Experimental results

Experiment gives Zr3Al a superconducting temperature of 0.73 K.

Experiments find that Pb0.31In0.69 (α1, 55 wt.% In, variable-composition sample) has a superconducting temperature of 6.05 K.

Experiment gives Nb3In0.5Zr0.5 (Pm-3n, Cr3Si type) a superconducting temperature of 6.4 K.

Experiment gives RuSr1.5Ca0.5PbCu2O8 (ceramic, tetragonal Ru-1212 type, onset; oxygen deficient, 8-delta) a superconducting temperature of 35 K.

Experiments find that Ag0.175Sn0.175Pb0.175Bi0.175In0.3Te (Fm-3m, NaCl-type) has a superconducting temperature of 2.7 K.

Experiments find that Ag2F has a superconducting temperature of 0.066 K.

Experiments find that Fe3Sc2Si5 (tP40 (Fe3Sc2Si5 type)) has a superconducting temperature of 4.52 K.

Experiment gives AgIn2 (I4/mcm, C16, approximate) a superconducting temperature of 2.4 K.

Experiment gives Ru (hexagonal, zero magnetic field) a superconducting temperature of 0.49 K.

Experiments find that B4Ru4Y (B4LuRu4 type (tI72)) has a superconducting temperature of 1.4 K.

Experiments find that WRh has a superconducting temperature of 3.37 K.

Experiment gives EuBa2Cu3O7 (zero resistance) a superconducting temperature of 93.7 K.

Experiments find that Bi1.8Pb0.2Sr2Ca2Cu3O10 (ceramic, 2223, zero resistance, nominal composition, minor 2212 and 2201 phases) has a superconducting temperature of 103 K.

Experiment gives Al2Pt a superconducting temperature of 0.55 K.

Experiment gives V76Au24 (Pm-3n, A15) a superconducting temperature of 3 K.

Experiment gives Ir0.69Y0.31 a superconducting temperature of 1.98 K.

Experiment gives TlBa2CaCu2O7 (over-doped, nominal oxygen content) a superconducting temperature of 80 K.

Experiments find that Bi2Sr2CaCu2O8 (low-Tc phase (2212)) has a superconducting temperature of 83.5 K.